Experimental results

compound & method & Pockels coefficient [pm/V] \\
\hline
GaAs (r41, clamped, at 0.9-1.08 um, sign not determined) & experiment & 1.2 \\
AgGaSe2 (at 1150 nm, r41, unclamped (low frequency), 298 K) & experiment & 4.5 \\
LiNbO3 (at 500 nm, r22) & experiment & 6.6 \\
LiTaO3 (trigonal (3m), r33, high frequency (clamped)) & experiment & 36 \\
LiNbO3 (at 500 nm, r13) & experiment & 8.6 \\
LiNbO3 (point group 3m, r22, 298 K) & experiment & 3.4 \\
LiTaO3 (at 3390 nm, r33, clamped) & experiment & 27 \\
InP (F-43m, at 1208 nm, zincblende, r41, unclamped (constant stress)) & experiment & -1.5 \\
ZnTe (at 616 nm, r41, unclamped) & experiment & 4.3 \\
CdS (at 10600 nm, r42, unclamped) & experiment & 1.7 \\
LiNbO3 (at 630 nm, r42 = r51, low frequency) & experiment & 33 \\
CdS (P63mc, at 1150 nm, wurtzite, r42) & experiment & 2 \\
K3Li2Nb5O15 (r13, unclamped) & experiment & 9 \\
LiNbO3 (at 633 nm, trigonal, effective rc = r33 - r13(no/ne)^3, unclamped) & experiment & 20 \\
ZnS (at 633 nm, β, r41, low frequency, unclamped) & experiment & 2.1 \\
LiNbO3 (trigonal (3m), r13, high frequency) & experiment & 8.6 \\
SiO2 (α-quartz, r11, unclamped, 298 K) & experiment & -0.48 \\
Pb0.92La0.08(Zr0.4Ti0.6)0.98O3 (ceramic, effective transverse coefficient r_c, poled to saturation remanence) & experiment & 102 \\
LiNbO3 (r42, unclamped) & experiment & 33 \\
Ba0.5Sr0.5Nb2O6 (at 632.8 nm, effective (ne/no)^3 r33 - r13, at 15 MHz) & experiment & 90 \\
LiNbO3 (at 3390 nm, trigonal, r33, clamped) & experiment & 28 \\
BaTiO3 (r13) & experiment & 11 \\
Sr0.5Ba0.5Nb2O6 (at 633 nm, rc, at 15 MHz) & experiment & 96 \\
Sr0.75Ba0.25Nb2O6 (at 633 nm, 4mm, r51, unclamped) & experiment & 40 \\
LiNbO3 (at 633 nm, r13, low frequency (unclamped)) & experiment & 10 \\
Bi12GeO20 (at 633 nm, r41, 298 K) & experiment & 3.2 \\
NH4H2PO4 (r41) & experiment & 23 \\
LiInS2 (at 1064 nm, r33, unclamped, 298 K) & experiment & -1.3 \\
Sr0.75Ba0.25Nb2O6 (at 633 nm, tetragonal 4mm, r33, unclamped) & experiment & 1340 \\
Ba0.8Na0.4Nb2O6 (at 633 nm, r33, clamped) & experiment & 30 \\
LiNbO3 (at 550 nm, r13, 300 K) & experiment & 8.6 \\
BaTiO3 (at 633 nm, tetragonal, r33, unclamped, derived from measured constants, 296 K) & experiment & 105 \\